Band gap
- K6Sb12O18(SbS3)2: 2.25 eV
- Cu3LuS3: 1.5 eV